Laboratory data

compound, source, Young's modulus [GPa]
"SiC (ceramic, typical commercial ceramic)", measured, 407
W (along [111]), measured, 408
"C (Fd-3m, diamond, along [111])", measured, 1196
Ti (average engineering value), measured, 106
"Be (I-70H grade, 298 K)", measured, 287
"NbC (ceramic, extrapolated to zero porosity, 298 K)", measured, 520
"Au ((111) face, in-plane modulus of (111) plane, from elastic compliances)", measured, 81.6
"Ti2AlN (film, (001) face, single-crystal film on MgO(111))", measured, 270
Mg, measured, 42
"Si ((100) face, nanoindentation, 298 K)", measured, 172.13
"SiO2 (amorphous, fused silica, 99.99% pure, 296 K)", measured, 73
Pt0.68Rh0.32, measured, 193